- InAs (300 K): zone-centre LO phonon (lab-measured) 239 cm⁻¹
- ZnTe (F-43m, zinc-blende, 80 K): zone-centre LO phonon (lab-measured) 210 cm⁻¹
- ZnSe (F-43m, zincblende): zone-centre LO phonon (lab-measured) 252 cm⁻¹
- LiBr: zone-centre LO phonon (lab-measured) 324 cm⁻¹
- KCl (Fm-3m, NaCl structure, 298 K): zone-centre LO phonon (lab-measured) 203 cm⁻¹
- BaF2 (Fm-3m, fluorite, 80 K): zone-centre LO phonon (lab-measured) 330 cm⁻¹
- In0.42Ga0.58N (film, wurtzite, A1(LO), MBE film on GaN/sapphire, 298 K): zone-centre LO phonon (lab-measured) 705.7 cm⁻¹
- InSb (300 K): zone-centre LO phonon (lab-measured) 191 cm⁻¹